Reported measurements

KMg3(AlSi3O10)(OH)2 (C2/m, at 589 nm, phlogopite, least principal value) by measurement -> refractive index 1.56
KFe(SO4)2(H2O) (at 589 nm, krausite, middle principal value) by measurement -> refractive index 1.65
CdGeP2 (at 850 nm, along c, 300 K) by measurement -> refractive index 3.4942
Ge (at 4000 nm) by measurement -> refractive index 4
Na4P2O7(H2O)10 (at 671 nm, monoclinic, least principal value) by measurement -> refractive index 1.447
Nb0.67Ti0.33 (at 2000 nm, not annealed) by measurement -> refractive index 4.2
Pb4Cu(SO4)(OH)8 (P21/c, at 589 nm, elyite, greatest principal value) by measurement -> refractive index 1.994
HgS (cinnabar, least principal value) by measurement -> refractive index 2.905
SiC (at 532.1 nm, hexagonal, along c, 298 K) by measurement -> refractive index 2.7167
AlN (P63mc, at 200 nm, wurtzite, at band gap wavelength) by measurement -> refractive index 2.5
ZnTe (F-43m, at 2870 nm, zincblende) by measurement -> refractive index 2.72
K2Na2Al4Si4O16(H2O)5 (at 589 nm, amicite, greatest principal value) by measurement -> refractive index 1.494
TiO2 (Pbca, brookite, higher of two listed indices) by measurement -> refractive index 2.705
TiO2 (film, at 650 nm, substrate at 300 C) by measurement -> refractive index 2.36
Ca2BaSi3O9 (at 486.1 nm, along c) by measurement -> refractive index 1.678
Al2O3 (sapphire, synthetic) by measurement -> refractive index 1.77